compound, source, cohesive energy [kJ/mol]
"Y (sublimation enthalpy at 298.15 K, 298 K)", measured, 420
"Cd (P63/mmc, A3 (hcp), enthalpy of sublimation at 298 K, 298 K)", measured, 112
"La (hexagonal, standard enthalpy of atomization at 298 K, 298 K)", measured, 431
"W (atomization enthalpy at 298 K, 298 K)", measured, 849
"Fe (enthalpy of atomization from standard state, 298 K)", measured, 405
Ir (0 K), measured, 668
"C (graphite, sublimation enthalpy to standard-state gas at 298 K, 298.15 K)", measured, 717
"Te (atomization enthalpy at 25 C, 298 K)", measured, 197
Li (enthalpy of sublimation), measured, 159
Pa (sublimation enthalpy to atoms), measured, 563
Ga, measured, 275
Mn (standard enthalpy of atomization), measured, 284
Li (298 K), measured, 159
"As (enthalpy of atomization at 298 K, 298 K)", measured, 302
"Se (enthalpy of atomisation at 298.15 K, 298.15 K)", measured, 227
"S (enthalpy of atomisation at 298 K, 298 K)", measured, 277
"Se (atomization enthalpy at 25 C, 298 K)", measured, 227
"Pb (enthalpy of atomisation at 298 K, not 0 K, 298 K)", measured, 195
"Sc (atomisation enthalpy at 298 K, 298 K)", measured, 378
Pb (298 K), measured, 195
"Fe2O3 (atomisation enthalpy at 298 K, from tabulated formation and atomisation enthalpies, 298 K)", measured, 2400
"Cs (enthalpy of atomisation at 298 K, 298 K)", measured, 78
"Si (enthalpy of formation of gaseous atoms at 298 K, 298 K)", measured, 452
Be (standard atomisation enthalpy), measured, 321